Measured properties

By experiment, one obtains for Al8.2Cr8.2Si8.2Ti8.2V8.2N59 (Fm-3m, film, NaCl type fcc) a Young's modulus of 300 GPa.
Measurements on BeO (ceramic, 99.6% pure) yield a Young's modulus of 350 GPa.
By experiment, one obtains for AlN (ceramic, hot-pressed, 298 K) a Young's modulus of 339 GPa.
By experiment, one obtains for Ni (isotropic aggregate, 293 K) a Young's modulus of 199 GPa.
Measurements on BN (ceramic, hexagonal, hot-pressed, perpendicular to pressing, 623 K) yield a Young's modulus of 22.06 GPa.
Measurements on SiO2 (amorphous) yield a Young's modulus of 79.9 GPa.
Measurements on B4C (fibre, density 2.36 g/cm3) yield a Young's modulus of 483 GPa.
By experiment, one obtains for Cu (fcc, along [100]) a Young's modulus of 66.7 GPa.